Task: give the experimental result for NdPdSb (P63/mmc, CaIn2 type).
Answer: Néel temperature 11 K

Q: What Néel temperature has been measured for ZnCr2O4 (spinel, first-order, cubic to tetragonal)?
A: 12.5 K.

Q: What Néel temperature has been measured for UIr2Ge2 (Pmmm, low-temperature, Pmmm)?
A: 33 K.

Task: give the experimental result for TbB6 (Pm-3m, CaB6 type).
Answer: Néel temperature 23 K

Task: give the experimental result for CePtSn (TiNiSi type).
Answer: Néel temperature 7.5 K

Q: What Néel temperature has been measured for DyCr6Al6 (I4/mmm, ThMn12 type)?
A: 20 K.

Task: give the experimental result for FeGe (P6/mmm, B35).
Answer: Néel temperature 412 K

Q: What Néel temperature has been measured for Fe2As (P4/nmm, Cu2Sb type)?
A: 351 K.

Q: What Néel temperature has been measured for TbNi2B2C?
A: 15.4 K.

Task: give the experimental result for Ag0.5In0.5Cr2S4 (Fd-3m).
Answer: Néel temperature 17 K

Task: give the experimental result for LaVO3 (perovskite, C-type order).
Answer: Néel temperature 143 K

Task: give the experimental result for Cu3B7O13Br (boracite).
Answer: Néel temperature 24 K